Reported measurements

Task: give the experimental result for Y1.8Gd1.2Al0.225Fe4.775O12 (polycrystal, garnet, value quoted for series with small Co and Si additions, 298 K).
Answer: saturation magnetisation 0.0767 T

Q: What saturation magnetisation has been measured for Fe82Cr2B16 (amorphous, spontaneous polarisation, metallic glass, 298 K)?
A: 1.4 T.

Task: give the experimental result for Ho (4 K).
Answer: saturation magnetisation 3.81 T

Q: What saturation magnetisation has been measured for Y2.86La0.14Fe3.75Ga1.25O12 (film, garnet)?
A: 0.015 T.

Task: give the experimental result for Gd2.34Tb0.66Fe5O12 (Ia-3d, garnet, flux-grown).
Answer: saturation magnetisation 0.0137 T

Task: give the experimental result for La0.70Sr0.30MnO3 (298 K).
Answer: saturation magnetisation 0.55 T

Q: What saturation magnetisation has been measured for CuFe2O4 (298 K)?
A: 0.214 T.

Q: What saturation magnetisation has been measured for Ni0.37Zn0.63Fe2O4 (ceramic, saturation flux density)?
A: 0.36 T.

Q: What saturation magnetisation has been measured for BaFe12O19 (hexagonal ferrite, 298 K)?
A: 0.478 T.

Task: give the experimental result for Li0.42Zn0.27Ti0.11Mn0.1Fe2.1O4 (ceramic, spinel, saturation induction Bs, sintered 920 C with 0.3 wt% Bi2O3 + 0.2 wt% Li2CO3 aid, 4.83 g/cm3).
Answer: saturation magnetisation 0.3442 T

Task: give the experimental result for Fe3O4 (bulk saturation value, 300 K).
Answer: saturation magnetisation 0.625 T

Task: give the experimental result for BaFe12O19 (P63/mmc, magnetoplumbite, 293 K).
Answer: saturation magnetisation 0.465 T